Nb0.6Ru0.4 is a metal (E_g = 0 eV).

URuSn is metallic, so its energy gap is 0 eV.